Measured properties

Al (polycrystal, hard drawn) by measurement -> Young's modulus 71 GPa
Cu (Fm-3m, fcc, tension, annealed) by measurement -> Young's modulus 125 GPa
MoSi2 (tetragonal, 293 K) by measurement -> Young's modulus 380 GPa
Cd (298 K) by measurement -> Young's modulus 55 GPa
C (graphite) by measurement -> Young's modulus 8.3 GPa
GaAs (along [011], 300 K) by measurement -> Young's modulus 121.3 GPa
Ni (polycrystal, nanocrystalline electrodeposit, grain size 30 nm, quasi-isotropic) by measurement -> Young's modulus 215.2 GPa
Ag (polycrystal, drawn wire) by measurement -> Young's modulus 76.7 GPa
Al2O3 (R-3c, polycrystal, corundum, average modulus, 298 K) by measurement -> Young's modulus 365 GPa
Al2O3 (ceramic, typical value, 773 K) by measurement -> Young's modulus 365 GPa
Mo0.2Nb0.2Ta0.2V0.2W0.2C (fcc lattice) by measurement -> Young's modulus 533 GPa
W (along [100]) by measurement -> Young's modulus 386 GPa
Mo (fiber) by measurement -> Young's modulus 364 GPa
GaSb (cubic, 298 K) by measurement -> Young's modulus 76 GPa
Cr (bcc, 1366 K) by measurement -> Young's modulus 207 GPa
SiC (ceramic, β, boron-doped sintered, secant modulus, not corrected for porosity, 1773 K) by measurement -> Young's modulus 402 GPa